Laboratory data

[measured] Rb3C60 (fcc): superconducting temperature = 30.2 K
[measured] Nb (zero field): superconducting temperature = 9.46 K